Measured properties

## CrN (cubic)
Measured results
Knoop hardness: 10.8 GPa

## TiC0.80 (Fm-3m, NaCl structure, maximum over indenter orientations and crystal faces)
Measured results
Knoop hardness: 23 GPa

## WC (ceramic, 40 N load, hot-pressed, W2C second phase present)
Measured results
Knoop hardness: 20 GPa

## BN ((111) face, cubic, along [1-10])
Measured results
Knoop hardness: 39.45 GPa

## SiC
Measured results
Knoop hardness: 24.3 GPa

## C (Fd-3m, (001) face, diamond, type II, 1 kg load, along [110], 298 K)
Measured results
Knoop hardness: 89 GPa

## Al2O3 (α, HK0.1 load)
Measured results
Knoop hardness: 20 GPa

## HfC (cubic)
Measured results
Knoop hardness: 26.5 GPa

## Mo2B5 (rhombohedral/hexagonal)
Measured results
Knoop hardness: 23.5 GPa

## Al2O3 (ceramic, hot pressed, 298 K)
Measured results
Knoop hardness: 20 GPa

## LaB6 ((100) face, load 3923 mN, along [010])
Measured results
Knoop hardness: 16.87 GPa

## NbSi2 (hexagonal)
Measured results
Knoop hardness: 7.8 GPa

## GaN (P63mc, wurtzite, 300 K)
Measured results
Knoop hardness: 10.8 GPa

## SiC (ceramic, 100 g load, mixed 4H/6H, powder with 0.98 wt% O, 3.12 g/cm3)
Measured results
Knoop hardness: 28.66 GPa

## Si3N4 (ceramic, nominal, 19.6 N load, HIPed bearing-ball material)
Measured results
Knoop hardness: 13.7 GPa

## WC (hexagonal)
Measured results
Knoop hardness: 20.6 GPa

## SiC (ceramic, HK1, major grains in reaction-bonded SiC)
Measured results
Knoop hardness: 21.2 GPa

## SiC (ceramic, load 137.29 N, hot pressed, grade SiC-N)
Measured results
Knoop hardness: 17.4 GPa

## SiC (ceramic, 3.1 wt% Al2O3 additive, hot pressed 2100 C, mixed polytypes)
Measured results
Knoop hardness: 20.7 GPa

## Mo2C (hexagonal, minimum over indenter orientations and crystal faces)
Measured results
Knoop hardness: 15.4 GPa

## Al2O3 (polycrystal, minimum versus grain size, 50 um grains, 0.1 kg load, 298 K)
Measured results
Knoop hardness: 24.5 GPa

## WC (ceramic, 40 N load, some W2C present)
Measured results
Knoop hardness: 20 GPa

## C (Fd-3m, (001) face, diamond, Type II, along [100])
Measured results
Knoop hardness: 100.9 GPa